By experiment, one obtains for Na5P3O10 (C2/c, Phase I (high-temperature form), mean of terminal (non-bridging) P-O bonds, for P-O) a bond length of 1.48 Å.
Measurements on Ge (Fd-3m, diamond (A4), for Ge-Ge) yield a bond length of 2.4408 Å.
Measurements on K2CS3(H2O) (P21/c, C-S(2), for C-S) yield a bond length of 1.72 Å.
By experiment, one obtains for NaF (solid compared with melt, probably near melting point, for Na-F) a bond length of 2.4 Å.
By experiment, one obtains for Y0.4Pr0.6Ba2Cu3O7 (orthorhombic, Ba-O(1) bond, for Ba-O) a bond length of 2.7579 Å.
By experiment, one obtains for LiYb(WO4)2 (P2/c, shortest of six distances, for Yb-O) a bond length of 2.15 Å.
Measurements on Cs3Cr2Cl9 (hexagonal, longer of two Cr-Cl distances, for Cr-Cl) yield a bond length of 2.52 Å.
Measurements on Cs2NaBiCl6 (for Bi-Cl) yield a bond length of 2.66 Å.
Measurements on K2MoO(O2)F4(H2O) (Mo to peroxo oxygen, for Mo-O) yield a bond length of 1.94 Å.
By experiment, one obtains for FeTe2 (Pnn2, marcasite, for Fe-Te) a bond length of 2.508 Å.
Measurements on Ce(IO3)4H2O (I1 site, one of several bonds, for I-O) yield a bond length of 1.83 Å.
Measurements on NaBr (Fm-3m, rock-salt, extrapolated to static lattice, for Na-Br) yield a bond length of 2.95 Å.